{"formula": "CdS (P63mc, wurtzite, highest reported value, Hall, 300 K)", "source": "measured", "hole mobility [m²/(V s)]": 0.002}
{"formula": "Sb (R-3m, rhombohedral, approximate value, 300 K)", "source": "measured", "hole mobility [m²/(V s)]": 0.35}
{"formula": "GaSb (low field, 298 K)", "source": "measured", "hole mobility [m²/(V s)]": 0.1}
{"formula": "Ge (300 K)", "source": "measured", "hole mobility [m²/(V s)]": 0.2}
{"formula": "AlSb (F-43m, zincblende, highest reported value, Hall, 300 K)", "source": "measured", "hole mobility [m²/(V s)]": 0.055}
{"formula": "PbTe (Fm-3m, NaCl type, 77 K)", "source": "measured", "hole mobility [m²/(V s)]": 3}
{"formula": "InSb (intrinsic, drift, 300 K)", "source": "measured", "hole mobility [m²/(V s)]": 0.075}
{"formula": "InSb (lattice mobility, 298 K)", "source": "measured", "hole mobility [m²/(V s)]": 0.13}